By experiment, one obtains for La2ZrSe5 (orthorhombic) a unit cell of a = 12.058 Å, b = 7.719 Å, c = 8.505 Å.
Measurements on Ba2(VO)(PO4)2(H2O) yield a unit cell of a = 12.42 Å, b = 5.219 Å, c = 6.941 Å.
By experiment, one obtains for SiO2 (W modification, orthorhombic, fibrous) a unit cell of a = 4.72 Å, b = 5.16 Å, c = 8.36 Å.
Measurements on YBaCuFeO5 (P4mm) yield a unit cell of a = 3.86 Å, c = 7.64 Å.
Measurements on Nd2SnS5 (orthorhombic, axis setting with a < b) yield a unit cell of a = 7.772 Å, b = 11.218 Å, c = 3.927 Å.
Measurements on ZnGa2Te4 (298 K) yield a unit cell of a = 5.937 Å, c = 11.87 Å.
By experiment, one obtains for ZrSi0.5As0.7Te0.8 (tetragonal) a unit cell of a = 3.812 Å, c = 8.398 Å.
By experiment, one obtains for Tl2CaFe(NO2)6 a unit cell of a = 10.3 Å.